Band gap
- SnSe0.8Te0.2: 0.6 eV
- Ba₂SnS₅: 2.38 eV